Values from experiment

compound	thermal conductivity (experimental) [W/(m K)]
In (bct, 100 K)	98
Be (73 K)	2000
Nb2Be17 (polycrystal, 1366 K)	33
Al6Si2O13 (ceramic, mullite, 298 K)	6.7
Gd3Sc2Al3O12 (298 K)	4.8
Si (173.2 K)	330
La (293 K)	14
Mn (α, 300 K)	7.8
ZrC (Fm-3m, rocksalt, 298 K)	25
Al2O3 (ceramic, 1673 K)	5.9
Mg2SiO4 (forsterite, 1673 K)	1.6
H2O (ice, 123 K)	5.7
TiC (face-centred cubic)	17
UO2.02 (3.7% porosity, 1070 K)	3.1
SiO2 (low quartz, orientation average, 373 K)	6.7
Al (commercially pure metal, 293 K)	238
Al (0.3% impurities, 673 K)	227
Si (resistivity 1000 ohm cm)	145
HoB4 (ceramic, sintered, 22-30% porous, corrected to zero porosity, 298 K)	28
Bi1.04Cu1.05Se0.99Br0.01O (300 K)	1.3
TiO2 (P42/mnm, rutile, 300 K)	8.4
NaCl (289 K)	6.5
Al (commercial high purity, 298 K)	230
Lu2O3 (Ia-3, bixbyite, 298 K)	12
Ti3SiC2 (lattice part, Wiedemann-Franz electronic part subtracted, 298 K)	3.8
SiO2 (amorphous, highest-purity specimen, 400 K)	1.5
TiC (ceramic, cubic)	33
Fe	72
Cu (RRR=100, 80 K)	529
CaO (at theoretical density, 1273 K)	7.8
Be2C (298 K)	43
ZrSiO4 (ceramic)	5.8